Values from experiment

| formula | refractive index, lab-measured |
|---|---|
| Mg0.13Fe0.87SiO3 (at 589 nm, clinoenstatite-clinoferrosilite clinopyroxene, synthetic, greatest principal value) | 1.777 |
| KI (Tl-doped) | 1.71 |
| Al2Si2O5(OH)4 (at 589 nm, dickite, middle principal value) | 1.56 |
| CuCl (at 589 nm, 298 K) | 1.93 |
| NH4HF2 (Pmna, at 589 nm, orthorhombic F5_8, greatest principal value) | 1.387 |
| UH6(UO2SiO4)6(H2O)30 (at 589 nm, swamboite, single value) | 1.661 |
| HgSO4 (at 589 nm, middle principal value) | 1.81 |
| KFe3(SO4)2(OH)6 (R-3m, at 589 nm, jarosite, in the basal plane) | 1.82 |
| CuFe6(PO4)4(OH)8(H2O)4 (P-1, at 589 nm, chalcosiderite, greatest principal value) | 1.844 |
| (NH4)2Fe(SO4)2(H2O)6 (P21/c, at 589 nm, mohrite, greatest principal value) | 1.497 |
| PbSO4 (at 589 nm, anglesite, least principal value, 373 K) | 1.8753 |
| Al(OH)3 (at 589 nm, middle principal value) | 1.577 |
| CaCO3 (R-3c, at 455.5 nm, calcite, Cs alpha line, in the basal plane) | 1.672 |
| KCr(SO4)2(H2O)12 (at 656.3 nm, alum) | 1.4787 |
| YB(OH)4CO3 (Pbca, at 589 nm, moydite-(Y), greatest principal value) | 1.69 |
| SiO2 (amorphous, at 336800 nm, fused silica, at 0.89 THz) | 1.935 |
| BaCl2(H2O)2 (monoclinic, red light, greatest principal value) | 1.66 |
| Co3(BO3)2 (at 589 nm, greatest principal value) | 1.89 |
| Hg2Cl2 (at 671 nm, tetragonal, in the basal plane) | 1.9556 |
| (UO2)6(SO4)(OH)10(H2O)12 (at 589 nm, uranopilite, least principal value) | 1.621 |
| K (film, at 578 nm, evaporated) | 0.094 |
| SbSI (at 633 nm, I (paraelectric), along c, 295 K) | 4.55 |
| PbF2 (film, near-infrared) | 1.63 |
| NaAlSiO4 (at 589 nm, nepheline, in the basal plane) | 1.532 |